## Tl2Ba2Ca2Cu3O10
Measured results
superconducting temperature: 123 K

## Mo22.5Re22.5Ru22.5Rh22.5Ti10 (P63/mmc, hcp)
Measured results
superconducting temperature: 4.7 K

## NbSe2 (P63/mmc, 2H)
Measured results
superconducting temperature: 7.1 K

## Ba0.63K0.37BiO3 (optimally doped)
Measured results
superconducting temperature: 32 K

## Bi2Sr2CaCu2O8
Measured results
superconducting temperature: 88.5 K

## Yb0.8Gd0.2Ba2Cu3O7 (ceramic, zero resistivity, oxygen content 7-delta, sintered at 905 C)
Measured results
superconducting temperature: 91.2 K

## W2C (cubic)
Measured results
superconducting temperature: 5.2 K

## Nb60Rh40 (amorphous, liquid quenched)
Measured results
superconducting temperature: 4.8 K

## NbC0.83 (disordered carbon vacancies)
Measured results
superconducting temperature: 2.1 K

## NbSe2 (monolayer, 1H)
Measured results
superconducting temperature: 3 K

## (Nb0.67V0.33)3Au (Pm-3n, Cr3Si type)
Measured results
superconducting temperature: 2.9 K

## Nb0.83Ge0.17 (Pm-3n, A15, annealed at 1350 C, sample contains impurity phases)
Measured results
superconducting temperature: 5.8 K